Researchers measured Ag0.429Mg0.571 (Pm-3m, B2, solidus) and found that its melting point is 780 °C.